Values from experiment

BaNaPO4 (P-3m1, glaserite type) | measured | unit cell a = 5.62 Å, c = 7.26 Å
Cr0.62Pt0.38 (Pm-3m, Cu3Au type, Cr3Pt phase, 62 at.% Cr) | measured | unit cell a = 3.77 Å